Measured properties

Researchers measured GaSb (at 10600 nm, 298 K) and found that its extinction coefficient is 0.01.
Researchers measured PbTe (at 193 nm, 298 K) and found that its extinction coefficient is 0.93.
Researchers measured Ni (at 488 nm) and found that its extinction coefficient is 2.87.
Researchers measured As40S15Se45 (amorphous, film, at 632.8 nm, after halogen lamp exposure) and found that its extinction coefficient is 0.043.
Researchers measured SiO (amorphous, at 193 nm, 298 K) and found that its extinction coefficient is 0.72.
When PbTe (at 413.3 nm) is measured, the extinction coefficient is 2.2.
When InP (F-43m, at 826.6 nm, zincblende) is measured, the extinction coefficient is 0.203.
Researchers measured Hf (at 563.5 nm, along c) and found that its extinction coefficient is 2.99.
When Na (at 10150 nm, bulk, measured behind NaCl) is measured, the extinction coefficient is 44.5.
When Cu (at 620 nm) is measured, the extinction coefficient is 3.2.
When C0.56H0.42 (amorphous, film, at 633 nm, hydrogenated amorphous carbon, PECVD at 400 C, low ion energy; composition in atomic fractions, 2% unassigned) is measured, the extinction coefficient is 0.05.
Researchers measured Ag (at 589 nm) and found that its extinction coefficient is 3.65.
When Cu (at 640 nm) is measured, the extinction coefficient is 3.9114.
When Si3N4 (amorphous, film, at 190.7 nm, 298 K) is measured, the extinction coefficient is 0.273.
When CoSi2 (Fm-3m, at 590 nm, fluorite) is measured, the extinction coefficient is 1.884.
Researchers measured Cu (at 650 nm, bulk sample) and found that its extinction coefficient is 3.9104.